By experiment, one obtains for CrF3 (R-3c, for Cr) an effective paramagnetic moment of 4.1 μB.

Measurements on Eu3S4 (for Eu, 298 K) yield an effective paramagnetic moment of 5.25 μB.

By experiment, one obtains for KNiCl3 (room temperature measurement only, for Ni, 298 K) an effective paramagnetic moment of 3.12 μB.

By experiment, one obtains for V2O3 (from susceptibility below 300 K, for V) an effective paramagnetic moment of 2.37 μB.